Reported measurements

## AlF3
Lab-measured results
density: 3.2 g/cm³

## Cu1.79S (digenite (cubic, deformed fluorite), Cu-rich side, 298 K)
Lab-measured results
density: 5.6 g/cm³